Laboratory data

Experiments find that Si (interstitial O, for O) has a diffusion prefactor D0 of 0.13 cm²/s.